Take the forbidden gap of Ba2SnS3F2 to be 3.21 eV.

Another example is BaAl2S4, with a forbidden gap of around 4.1 eV.